{"formula": "KF (Fm-3m, NaCl structure)", "source": "experimental", "density [g/cm³]": 2.524}
{"formula": "K2CdGe3Se8 (monoclinic, calculated from X-ray cell)", "source": "experimental", "density [g/cm³]": 4.165}
{"formula": "Mn2(SO4)3 (given as specific gravity)", "source": "experimental", "density [g/cm³]": 3.24}
{"formula": "Nd (double hcp (α), 293 K)", "source": "experimental", "density [g/cm³]": 7.007}
{"formula": "NH4Cl (solid, 230 K)", "source": "experimental", "density [g/cm³]": 1.5564}
{"formula": "V6O13 (monoclinic)", "source": "experimental", "density [g/cm³]": 3.9}
{"formula": "Ca10B2Si8O29(H2O)12.5 (oyelite)", "source": "experimental", "density [g/cm³]": 2.62}
{"formula": "Fe(H2AsO4)3(H2O)5 (kaatialaite)", "source": "experimental", "density [g/cm³]": 2.62}
{"formula": "Fe2(OH)2(SO4)2(H2O)7 (P-1, hohmannite)", "source": "experimental", "density [g/cm³]": 2.28}
{"formula": "Hf2S", "source": "experimental", "density [g/cm³]": 11}
{"formula": "Ta (Im-3m, bcc, 293 K)", "source": "experimental", "density [g/cm³]": 16.6}
{"formula": "LiCl (Fm-3m, rock-salt, 298 K)", "source": "experimental", "density [g/cm³]": 2.068}
{"formula": "W (fibre, 293 K)", "source": "experimental", "density [g/cm³]": 19.3}
{"formula": "Fe", "source": "experimental", "density [g/cm³]": 7.79}
{"formula": "BaSO3", "source": "experimental", "density [g/cm³]": 4.43}
{"formula": "KBF4 (orthorhombic, 293 K)", "source": "experimental", "density [g/cm³]": 2.498}
{"formula": "Ca(Fe0.5Ta0.5)O3 (perovskite-type)", "source": "experimental", "density [g/cm³]": 5.839}
{"formula": "Re", "source": "experimental", "density [g/cm³]": 21.18}
{"formula": "Ta2C (P-3m1, hexagonal)", "source": "experimental", "density [g/cm³]": 14.9}
{"formula": "Li2SiO3 (Cmc21)", "source": "experimental", "density [g/cm³]": 2.52}
{"formula": "SiC (ceramic, hot-pressed, 99.3% SiC)", "source": "experimental", "density [g/cm³]": 3.221}
{"formula": "ZnO (Ga-doped)", "source": "experimental", "density [g/cm³]": 5.61}
{"formula": "KGa(SO4)2(H2O)12 (alum, 298 K)", "source": "experimental", "density [g/cm³]": 1.898}
{"formula": "Al2O3 (R-3c, corundum, sapphire)", "source": "experimental", "density [g/cm³]": 3.9}